[measured] V (at zero pressure): superconducting temperature = 5.3 K
[measured] Mo (crystalline): superconducting temperature = 0.9 K
[measured] YBa2Cu3O6.89 (powder, orthorhombic Y123): superconducting temperature = 92 K
[measured] LaO0.5F0.5BiS2 (highest reported, at optimum fluorine content): superconducting temperature = 10.6 K
[measured] YBa2Cu3O7 (transition width 0.5 K): superconducting temperature = 92.5 K
[measured] Nb2.70SnZr0.30 (Pm-3n, A15): superconducting temperature = 18.01 K
[measured] U0.991Th0.009Be13 (polycrystal): superconducting temperature = 0.6 K
[measured] LuRh2 (Fd-3m, C15): superconducting temperature = 1.27 K
[measured] TlBa2Ca2Cu3O9: superconducting temperature = 123 K
[measured] Mo2C (P63/mmc, β, hexagonal L'3): superconducting temperature = 2.78 K
[measured] Ba0.5K0.5BiO3 (Pm-3m, cubic perovskite, average composition by ICP; crystal has domains of differing x): superconducting temperature = 15 K
[measured] YBa2Cu3O7 (film, 300 nm film on LaAlO3, e-beam evaporated, mostly c-axis oriented): superconducting temperature = 89.4 K